composition	bond length (measured) [Å]
BPS4 (orthorhombic, for P-S)	2.2
Ti (for Ti-Ti)	2.9
Nb3Cl5O2 (Pnnm, Nb2-Nb2 within cluster, Cl-bridged edge, for Nb-Nb, 295 K)	2.8
Au3Cu (cubic, ordered, for Au-Cu)	2.8
NbPS (Immm, powder, for Nb-S)	2.6
La1.2Sr1.8Mn2O7 (in-plane Mn-O(3), for Mn-O, 298 K)	1.9
Y0.6Pr0.4Ba2Cu3O7 (orthorhombic, Cu(1)-O(1) bond, for Cu-O)	1.9
FeTiO3 (R-3, ilmenite, mean of octahedron, for Ti-O)	2